CuAlSe2 is known to have a band gap of approximately 2.67 eV. How wide is the band gap in Cu2ZnGeSe4? It's about 1.63 eV.